Band gap
- Tl₃SbS₃: 1.8 eV
- Tl₄SiS₄: 2.2 eV
- Tl₂SnTe₅: 0.25 eV
- Tl₂GeSe₃: 1.7 eV